{"formula": "OsO2 (186Os 137.16 keV line, as eQVzz/4, asymmetry taken as zero, for Os)", "source": "measured", "quadrupole splitting [mm/s]": 1.87}